Experimental results

Experiment gives BiTeI (indirect edge, includes participating phonon energy, absorption edge, 295 K) an optical gap of 0.4 eV.
Experiment gives Se0.5Te0.5 (approximate, nominal composition, optical absorption) an optical gap of 0.8 eV.
Experiment gives CdAs2 (tetragonal, E parallel to c, n-type, optical absorption, along c, 297 K) an optical gap of 1.0 eV.
Experiment gives Cd0.78Zn0.22O (P63mc, film, wurtzite, approximate value, MBE-grown film, optical transmission, 298 K) an optical gap of 2.1 eV.
Experiments find that CdS (film, direct, chemical bath [S]/[Cd] = 5, Tauc plot) has an optical gap of 2.4 eV.
Experiments find that TiO2 (amorphous, film, sputtered, as deposited, optical absorption edge) has an optical gap of 3.6 eV.
Experiment gives BaTaO2N (powder, perovskite, from absorption onset wavelength, diffuse reflectance) an optical gap of 1.9 eV.
Experiments find that CeO2 (cube-like particles, photocatalyst sample, UV-Vis absorption) has an optical gap of 3.2 eV.
Experiment gives ZnSe0.36Te0.64 (absorption edge, n-type crystal) an optical gap of 2.2 eV.
Experiment gives Se (approximate value, 298 K) an optical gap of 1.9 eV.
Experiment gives SmTaO4 (C2/c, diffuse reflectance) an optical gap of 3.7 eV.
Experiment gives CsSnIBr2 (Tauc plot) an optical gap of 1.6 eV.
Experiments find that Na0.891K0.009Ba0.1Nb0.9Ti0.1O3 (ceramic, UV-visible) has an optical gap of 3.4 eV.
Experiment gives PbS (approximate; linear fit extrapolated to 0 K, optical absorption, 0 K) an optical gap of 0.3 eV.
Experiment gives HfSe3 (P21/m, ZrSe3 type, diffuse reflectance spectroscopy) an optical gap of 1.0 eV.
Experiment gives Na0.76K0.04Ba0.2Nb0.72Sb0.08Ti0.2O3 (ceramic, UV-visible) an optical gap of 3.2 eV.
Experiments find that BaTiO3 (amorphous, film, direct allowed, as deposited, 150 nm thick, predominantly amorphous, transmittance Tauc plot) has an optical gap of 3.9 eV.
Experiment gives WSe2 (P63/mmc, film, 2H, nanocrystalline film on sapphire, optical absorption) an optical gap of 1.4 eV.
Experiments find that CrSi2 (indirect) has an optical gap of 0.3 eV.
Experiment gives TiO2 (I41/amd, film, anatase, undoped, sputtered, annealed at 600 °C) an optical gap of 3.1 eV.
Experiment gives Sr0.895La0.07TiO3 (from absorption edge onset, UV-vis diffuse reflectance) an optical gap of 3.3 eV.
Experiment gives CdS0.27Te0.73 (film, direct, co-sputtered, optical absorption) an optical gap of 1.3 eV.
Experiments find that TiO2 (film, indirect-transition Tauc plot, hydrothermally synthesized nanocrystalline film, Kubelka-Munk Tauc plot) has an optical gap of 3.1 eV.
Experiment gives BiI3 (optical absorption, 298 K) an optical gap of 1.7 eV.
Experiments find that Zn0.6Mg0.4O (P63mc, film, wurtzite, approximate, excitonic absorption edge, barrier layers, optical transmittance, 298 K) has an optical gap of 4.3 eV.
Experiments find that Si0.72C0.28 (amorphous, film, hydrogenated, Tauc plot) has an optical gap of 2.1 eV.
Experiments find that MgO (Fm-3m, rocksalt, direct, excitonic gap, 85 K) has an optical gap of 7.7 eV.
Experiments find that Zn(OH)F (direct transition assumed, UV-Vis Tauc plot, 298 K) has an optical gap of 3.6 eV.
Experiment gives Si0.82H0.18 (amorphous, film, hydrogenated a-Si, as-deposited, before implantation, optical absorption) an optical gap of 1.8 eV.
Experiment gives Cs2AgBiBr6 (powder) an optical gap of 2.1 eV.
Experiment gives ZnSnAs2 (I-42d, chalcopyrite, p-type) an optical gap of 0.7 eV.
Experiment gives FeSi2 (Cmce, β, direct, optical measurements) an optical gap of 0.9 eV.